Measured properties

[experimental] La2Te3 (I-43d, Th3P4-defect structure): melting point = 1480 °C
[experimental] TaN: melting point = 2950 °C
[experimental] CdPb6TeO10 (incongruent): melting point = 845 °C
[experimental] Cu2GeS3 (incongruent): melting point = 940 °C